Measurements on SiC (material of density 3.00 g/cm3) yield a thermal conductivity of 200 W/(m K).